Task: give the experimental result for BaCuO2 (cubic).
Answer: unit cell a = 18.3 Å